{"formula": "GaAs (for Mg, 700 to 1250 K)", "source": "experimental", "diffusion prefactor D0 [cm²/s]": 0.026}
{"formula": "Al2O3 (for Al, 1943 to 2178 K)", "source": "experimental", "diffusion prefactor D0 [cm²/s]": 28}
{"formula": "Ta (bcc, above -20 C, small H concentration, for H)", "source": "experimental", "diffusion prefactor D0 [cm²/s]": 0.00044}
{"formula": "Al0.9832Si0.002Zn0.0148 (polycrystal, for Zn, 673 to 837 K)", "source": "experimental", "diffusion prefactor D0 [cm²/s]": 0.33}
{"formula": "Si (low dopant concentration, for Tl)", "source": "experimental", "diffusion prefactor D0 [cm²/s]": 16.5}
{"formula": "In0.18Ga0.82As (for Zn)", "source": "experimental", "diffusion prefactor D0 [cm²/s]": 0.0021}
{"formula": "Ni (Fm-3m, fcc, for Co, 1073 to 1273 K)", "source": "experimental", "diffusion prefactor D0 [cm²/s]": 1.46}
{"formula": "Al (for Cu, 594 to 928 K)", "source": "experimental", "diffusion prefactor D0 [cm²/s]": 0.654}
{"formula": "Ti0.832Cr0.168 (Im-3m, bcc, 18 wt% Cr, for Cr, 1198 to 1451 K)", "source": "experimental", "diffusion prefactor D0 [cm²/s]": 0.09}
{"formula": "Co (polycrystal, ferromagnetic and paramagnetic ranges, for Pt, 1354 to 1481 K)", "source": "experimental", "diffusion prefactor D0 [cm²/s]": 0.65}
{"formula": "SiO2 (quartz, for Ti)", "source": "experimental", "diffusion prefactor D0 [cm²/s]": 0.000701}
{"formula": "Cu2O (for In, 1053 to 1323 K)", "source": "experimental", "diffusion prefactor D0 [cm²/s]": 8.9e-06}
{"formula": "Fe (α, volume diffusion, dilute, for H, 288 to 1173 K)", "source": "experimental", "diffusion prefactor D0 [cm²/s]": 0.000885}
{"formula": "CdTe (chemical interdiffusion coefficient, not tracer self-diffusion, for Cd, 873 to 1073 K)", "source": "experimental", "diffusion prefactor D0 [cm²/s]": 4}
{"formula": "Ti (for Mo, 1373 to 1833 K)", "source": "experimental", "diffusion prefactor D0 [cm²/s]": 0.24}
{"formula": "Ag0.987Pb0.013 (for Pb, 978 to 1048 K)", "source": "experimental", "diffusion prefactor D0 [cm²/s]": 0.46}
{"formula": "Fe92Co8 (polycrystal, for Co, 1233 to 1493 K)", "source": "experimental", "diffusion prefactor D0 [cm²/s]": 20.54}
{"formula": "Co (polycrystal, ferromagnetic range, for Ni, 1045 to 1321 K)", "source": "experimental", "diffusion prefactor D0 [cm²/s]": 0.34}
{"formula": "AgI (α, from 145 C to about 50 C below melting, for I)", "source": "experimental", "diffusion prefactor D0 [cm²/s]": 0.00044}
{"formula": "SiO2 (amorphous, film, for O2)", "source": "experimental", "diffusion prefactor D0 [cm²/s]": 0.00027}
{"formula": "Au (for Cu, 973 to 1179 K)", "source": "experimental", "diffusion prefactor D0 [cm²/s]": 0.11}
{"formula": "W (Im-3m, bcc, high-temperature term of two-exponential fit, for W)", "source": "experimental", "diffusion prefactor D0 [cm²/s]": 46}
{"formula": "NaBr (Fm-3m, NaCl type, for Br, 923 to 1023 K)", "source": "experimental", "diffusion prefactor D0 [cm²/s]": 1}
{"formula": "Fe (Im-3m, bcc, below 1183 K, for C)", "source": "experimental", "diffusion prefactor D0 [cm²/s]": 0.00394}